Na (hexagonal, to closest atom in basal plane, for Na-Na) | measured | bond length 3.8 Å
KSb (for K-Sb) | measured | bond length 3.6 Å
Tl2Ba2CuO6.044 (Tl-2201, tetragonal, sample with Tc 58 K, for Tl-O) | measured | bond length 2 Å
K2NaFeF6 (Fm-3m, powder, elpasolite, for Na-F) | measured | bond length 2.3 Å
MgSiO3 (enstatite, mean over M(2) octahedron, for Mg-O) | measured | bond length 2.2 Å
Cu2(OH)3Cl (for Cu-O) | measured | bond length 1.9 Å
CuFeO2 (HNaF2 (CuFeO2) type, metal-metal distance to 6 equatorial Cu, not the shorter Cu-O bond, for Cu-Cu) | measured | bond length 3 Å
LaSe (Fm-3m, NaCl type (B1), for La-Se) | measured | bond length 3 Å
Fe80B20 (amorphous, for B-Fe) | measured | bond length 2.1 Å
Ca6(Si2O7)(SiO4)(OH)2 (dellaite, average over Ca coordination polyhedra, for Ca-O) | measured | bond length 2.4 Å
SrMg2Sb2 (P-3m1, Al2CaSi2 type, for Mg-Sb) | measured | bond length 2.9 Å
CaCN2 (R-3m, for Ca-N) | measured | bond length 2.5 Å